ZnS (F-43m, at 578 nm, sphalerite) by measurement -> refractive index 2.372
Na3(NO3)(SO4)(H2O) (P21/m, at 589 nm, darapskite, greatest principal value) by measurement -> refractive index 1.486
TiO2 (P42/mnm, at 589 nm, rutile, along c) by measurement -> refractive index 2.9
MgSnCl6(H2O)6 (at 589 nm, along c, 298 K) by measurement -> refractive index 1.597
Ca3Fe2(SiO4)3 (Ia-3d, at 589 nm, andradite garnet (demantoid), natural gemstone) by measurement -> refractive index 1.88
NH4H2PO4 (at 530 nm, along c, 293 K) by measurement -> refractive index 1.48
ZnTe (at 750 nm, cubic) by measurement -> refractive index 2.88
RbAl(SO4)2(H2O)12 (at 589 nm, alum, relative to air, 280 to 294 K) by measurement -> refractive index 1.4566